{"formula": "Sn (white, low-temperature limit, calorimetric)", "source": "lab-measured", "Debye temperature [K]": 200}
{"formula": "SnTe (Fm-3m, cubic NaCl, 3-D Debye fit to heat capacity, 50 K to room temperature, calorimetric)", "source": "lab-measured", "Debye temperature [K]": 175}
{"formula": "Y3Fe5O12 (Ia-3d, powder, garnet, Fe at tetrahedral 24d site, from recoil-free fraction)", "source": "lab-measured", "Debye temperature [K]": 472}
{"formula": "Ti0.77Mo0.23 (β, calorimetric)", "source": "lab-measured", "Debye temperature [K]": 313}
{"formula": "Zn", "source": "lab-measured", "Debye temperature [K]": 245}
{"formula": "Nb3Ge (crystalline, low-temperature limit, calorimetric)", "source": "lab-measured", "Debye temperature [K]": 302}
{"formula": "Tb (measured at about half the Debye temperature)", "source": "lab-measured", "Debye temperature [K]": 175}
{"formula": "Ni3Al (calorimetric)", "source": "lab-measured", "Debye temperature [K]": 391}
{"formula": "In", "source": "lab-measured", "Debye temperature [K]": 112}
{"formula": "AgI (F-43m, zinc-blende, approximate rounded value, literature scatter up to 20%)", "source": "lab-measured", "Debye temperature [K]": 130}
{"formula": "Sm (low-temperature limit (0 K))", "source": "lab-measured", "Debye temperature [K]": 169}
{"formula": "Ge (cubic, measured at about half the Debye temperature)", "source": "lab-measured", "Debye temperature [K]": 360}
{"formula": "Cu (Debye fit to heat capacity at T near Debye temperature, calorimetric)", "source": "lab-measured", "Debye temperature [K]": 315}
{"formula": "La2CuO4 (nonsuperconducting, calorimetric)", "source": "lab-measured", "Debye temperature [K]": 385}
{"formula": "Sr (Fm-3m, fcc)", "source": "lab-measured", "Debye temperature [K]": 148}
{"formula": "Y5Ge2Si2", "source": "lab-measured", "Debye temperature [K]": 290}
{"formula": "Sm (calorimetric, 293 K)", "source": "lab-measured", "Debye temperature [K]": 145}
{"formula": "Pb (low-temperature limit, calorimetric, 0 K)", "source": "lab-measured", "Debye temperature [K]": 107}
{"formula": "NaF (from measurements near half the Debye temperature)", "source": "lab-measured", "Debye temperature [K]": 445}
{"formula": "Al56.1Li33.7Cu10.2 (icosahedral quasicrystal (Bergman-type), calorimetric)", "source": "lab-measured", "Debye temperature [K]": 346}
{"formula": "Ru (approximate value)", "source": "lab-measured", "Debye temperature [K]": 400}
{"formula": "NbB2 (calorimetric)", "source": "lab-measured", "Debye temperature [K]": 617}
{"formula": "Na (from measurements near half the Debye temperature)", "source": "lab-measured", "Debye temperature [K]": 150}
{"formula": "Er", "source": "lab-measured", "Debye temperature [K]": 195}
{"formula": "BeAl2O4 (olivine, elastic, 298 K)", "source": "lab-measured", "Debye temperature [K]": 1072.1}
{"formula": "K (bcc)", "source": "lab-measured", "Debye temperature [K]": 91}
{"formula": "PbTe (Fm-3m, cubic, 200 K)", "source": "lab-measured", "Debye temperature [K]": 125}
{"formula": "Cd (calorimetric)", "source": "lab-measured", "Debye temperature [K]": 160}
{"formula": "RbBr (from specific heat at T near half the Debye temperature, calorimetric)", "source": "lab-measured", "Debye temperature [K]": 130}
{"formula": "Cu (average over temperature range of specific-heat data, calorimetric)", "source": "lab-measured", "Debye temperature [K]": 315}
{"formula": "KI (Fm-3m, NaCl structure, from elastic constants, elastic)", "source": "lab-measured", "Debye temperature [K]": 125.4}
{"formula": "Al72Pd19.5Mn8.5 (icosahedral quasicrystal, elastic)", "source": "lab-measured", "Debye temperature [K]": 504}